GaAs (acceptor, one of two levels, for Co) | measured | defect level above the valence band 160 meV
Si (interstitial Fe (tentative assignment), hole trap activation energy, CZ, annealed 1000 C 5 s, for Fe) | measured | defect level above the valence band 450 meV
SiC (P63mc, 6H, acceptor, for B) | measured | defect level above the valence band 300 meV
GaAs (acceptor, Ga site, optical binding energy, for Be) | measured | defect level above the valence band 28 meV
CuInS2 (film, acceptor, for Cu vacancy) | measured | defect level above the valence band 70 meV
ZnSe (acceptor, approximate value, for Ag) | measured | defect level above the valence band 431 meV
Ge (acceptor, ground state of split 1s level, for H-Si complex) | measured | defect level above the valence band 11.66 meV
GaAs (shallow acceptor, for Si, 20 K) | measured | defect level above the valence band 34.8 meV
GaN (film, acceptor, thermal ionisation energy, annealed p-type film with 3.8e17 cm-3 holes, for Mg, 77 to 318 K) | measured | defect level above the valence band 142 meV
Al0.2Ga0.8As (film, Cu-related hole trap, apparent activation energy, LPE, for Cu) | measured | defect level above the valence band 520 meV
GaAs (acceptor, for C) | measured | defect level above the valence band 26.5 meV
ZnSe (film, acceptor, substitutional Li, approximate, annealed undoped MBE layers, for Li) | measured | defect level above the valence band 114 meV